## Fe (polycrystal, bcc, electrodeposited, for Fe, 298 K)
Measured results
hyperfine field: 329.2 kOe

## Co (low temperature, for Co)
Measured results
hyperfine field: 220 kOe

## YBa2(Cu0.91Fe0.09)3O6.1 (Cu(2) site, for Fe, 4.1 K)
Measured results
hyperfine field: 514 kOe

## SnFe0.4Mo6S8 (Chevrel phase, approximate; magnetically ordered Fe fraction, some Fe still paramagnetic, for Fe, 4.4 K)
Measured results
hyperfine field: 30 kOe

## CuFeS2 (chalcopyrite, for Fe, 300 K)
Measured results
hyperfine field: 353 kOe

## La2CuO4 (internal field at La site, antiferromagnetic state, for La)
Measured results
hyperfine field: 1 kOe

## Pb0.5(Cu0.8Fe0.2)0.5Sr2Y0.5Ca0.5(Cu0.8Fe0.2)2O7 (powder, 1212, Fe3+ at Cu(2) site, low temperature, nominal composition, oxygen content approximate, for Fe)
Measured results
hyperfine field: 381 kOe

## Fe2MnSi ((A,C) site, for Mn)
Measured results
hyperfine field: 28 kOe

## FeSn2 (for Fe, 295 K)
Measured results
hyperfine field: 115 kOe

## Fe3.2N (ε, Fe with two N neighbours, for Fe, 295 K)
Measured results
hyperfine field: 238 kOe

## CsFeF4 (α, for Fe, 78 K)
Measured results
hyperfine field: 488 kOe

## Fe7S8 (pyrrhotite, first of three iron sites, for Fe)
Measured results
hyperfine field: 307 kOe

## Ni2MnSn (average field at the Z site, for Sn, 100 K)
Measured results
hyperfine field: 87 kOe

## Fe2(SO4)3 (monoclinic, Fe(1) site, for Fe, 4.2 K)
Measured results
hyperfine field: 550 kOe

## Tm3Fe5O12 (Ia-3d, garnet, first of two Tm sites, for Tm, 20 K)
Measured results
hyperfine field: 1700 kOe

## GdFe2 (Fd-3m, polycrystal, MgCu2 type, Fe site 2, easy direction [110], for Fe, 78 K)
Measured results
hyperfine field: 225 kOe

## Fe3B7O13Br (trigonal boracite, site A, for Fe, 14.9 K)
Measured results
hyperfine field: 122.2 kOe

## K2IrF6 (polycrystal, zero applied field, for Ir, 0.068 K)
Measured results
hyperfine field: 446 kOe

## FeCl3 (for Fe)
Measured results
hyperfine field: 487 kOe

## Fe (dilute Cu solute in Fe host, for Cu, 273 K)
Measured results
hyperfine field: 213 kOe

## NiMnSb (average field at the Z site, for Sb, 100 K)
Measured results
hyperfine field: 307 kOe

## Cu2FeSnS4 (transferred field at Sn nucleus, approximate, for Sn, 4.2 K)
Measured results
hyperfine field: 20 kOe

## Bi0.5La0.5FeO3 (powder, for Fe, 298 K)
Measured results
hyperfine field: 513 kOe

## Th2Fe17 (18f site average, for Fe, 85 K)
Measured results
hyperfine field: 256 kOe

## Ni74Fe26 (Ni3Fe-type ordered, mean field, Fe on Ni sites (antisite defects), for Fe)
Measured results
hyperfine field: 317 kOe

## CuFeS2 (I-42d, chalcopyrite, Fe3+ site, for Fe)
Measured results
hyperfine field: 360 kOe

## Sm0.4Zr0.6Fe10Si2 (I4/mmm, ThMn12 type, average over Fe sites, nominal composition, for Fe, 298 K)
Measured results
hyperfine field: 230 kOe

## Fe0.952Ni0.048 (kamacite, phase in Chinga meteorite, for Fe, 295 K)
Measured results
hyperfine field: 328.9 kOe

## YFe2 (for Y)
Measured results
hyperfine field: 222 kOe

## Fe3O4 (Fd-3m, magnetite, octahedral B site, for Fe, 300 K)
Measured results
hyperfine field: 450 kOe

## Co (at dilute Te impurity nuclei from 125Sb doping, for Te)
Measured results
hyperfine field: 505 kOe

## Ni (for Ni, 295 K)
Measured results
hyperfine field: 69 kOe